Reported measurements

According to lab measurements, Pd ((111) face, for O) has a heat of adsorption of 87 kcal/mol.